Reported measurements

[experimental] Ni (enthalpy of atomization at room temperature, 298 K): cohesive energy = 431 kJ/mol
[experimental] Be (enthalpy of atomisation): cohesive energy = 324 kJ/mol
[experimental] Be (atomization enthalpy at 298 K, 298 K): cohesive energy = 324.3 kJ/mol
[experimental] Pd (standard enthalpy of atomisation, 298 K): cohesive energy = 377 kJ/mol